Experimental results

Experiments find that CaCO3 (Pnma, at 589 nm, aragonite, single value) has a refractive index of 1.63.